Reported measurements

As measured, SiO2 (298 K) is found to have a heat capacity of 44 J/(mol K).